Experimental results

composition	melting point (measured) [°C]
MoP (P-6m2, WC type)	1480